For K₂Hg₆S₇, $E_g$ = 1.51 eV. Hg₃NbF₆ is metallic, so its forbidden gap is 0 eV. KHgC₄ is a metallic conductor, and has no forbidden gap. The accepted value for the forbidden gap of Cu₂HgGeS₄ is about 1.6 eV.